Measured properties

compound & method & band gap [eV] \\
\hline
SnO2 (direct, dipole-forbidden, 298 K) & experiment & 3.6 \\
TiO2 (film, sol-gel electrode from ethanol, as prepared) & experiment & 3.1 \\
GaSb (bulk, 300 K) & experiment & 0.7 \\
CuAlTe2 (I-42d, chalcopyrite, 300 K) & experiment & 2.06 \\
Sb2Se3 (lightly doped, 300 K) & experiment & 1.2 \\
CuI (F-43m, γ, zincblende, direct) & experiment & 3.12 \\
CdSe (300 K) & experiment & 1.67 \\
AlSb (indirect, X valley, 300 K) & experiment & 1.62 \\